Values from experiment

When Sb2Se3 (film, antimonselite, orthorhombic) is measured, the unit cell is a = 11.59 Å, b = 11.75 Å, c = 3.949 Å. Researchers measured Eu1.85Ce0.15CuO4 (I4/mmm, ceramic, T', sintered 1100 C, argon annealed 875 C) and found that its unit cell is a = 3.903 Å, c = 11.841 Å.